Si (acceptor, optical ionization energy, for Tl) was studied experimentally, and its defect level above the valence band equals 246 meV.

Hg0.85Cd0.15Te (double acceptor, as-grown p-type samples, for Hg vacancy) was studied experimentally, and its defect level above the valence band equals 20 meV.

GaAs (acceptor, on As site, for C) was studied experimentally, and its defect level above the valence band equals 26.6 meV.

Si (interstitial Fe (tentative assignment), hole trap activation energy, FZ, annealed 1100 C 100 s, for Fe) was studied experimentally, and its defect level above the valence band equals 450 meV.

As measured, SiC (P63mc, 6H, acceptor, cubic site, for Ga) is found to have a defect level above the valence band of 333 meV.

As measured, GaAs (acceptor, for Sn) is found to have a defect level above the valence band of 171 meV.

As measured, Hg0.71Cd0.29Te (shallow acceptor level, for Hg vacancy) is found to have a defect level above the valence band of 15 meV.

Ge (acceptor, optical ionisation energy, for Be) was studied experimentally, and its defect level above the valence band equals 24.81 meV.

As measured, Ge (acceptor, ground state, for Tl) is found to have a defect level above the valence band of 13 meV.

As measured, Si (substitutional acceptor, 0/-, for In) is found to have a defect level above the valence band of 155 meV.

GaN (film, acceptor, Ga site, thermal ionization, acceptor concentration 2-3e19 cm-3, for Mg) was studied experimentally, and its defect level above the valence band equals 170 meV.

GaAs (film, acceptor, for C) was studied experimentally, and its defect level above the valence band equals 26.9 meV.

GaAs (double acceptor, negative charge state (-/2-), attributed to Ga on As site, for Ga antisite) was studied experimentally, and its defect level above the valence band equals 203 meV.

GaN (donor, +/2+ transition, approximate, assignment from GL2 band, for N vacancy) was studied experimentally, and its defect level above the valence band equals 400 meV.

ZnO (film, acceptor, heavily Sb-doped p-type, thermal activation energy of luminescence, probably SbZn-2VZn complex, for Sb) was studied experimentally, and its defect level above the valence band equals 140 meV.

As measured, GaAs (acceptor, As site, optical binding energy, for Sn) is found to have a defect level above the valence band of 171 meV.

As measured, ZnSe (film, acceptor, Se site, approximate value, for N) is found to have a defect level above the valence band of 100 meV.

Ge (acceptor, ground state, for B) was studied experimentally, and its defect level above the valence band equals 10.47 meV.

GaAs (acceptor, As site, low concentration, for Sn) was studied experimentally, and its defect level above the valence band equals 167 meV.

GaAs (acceptor, approximate thermal activation energy, p-type layer converted by annealing in hydrogen, for Mn) was studied experimentally, and its defect level above the valence band equals 100 meV.

GaAs (acceptor on Ga site, low concentration, for Cd) was studied experimentally, and its defect level above the valence band equals 34.7 meV.

Si (acceptor, substitutional, for Tl) was studied experimentally, and its defect level above the valence band equals 255 meV.

As measured, GaP (for Cd) is found to have a defect level above the valence band of 97 meV.

As measured, Ge (acceptor, 0/- transition, for Cu) is found to have a defect level above the valence band of 44 meV.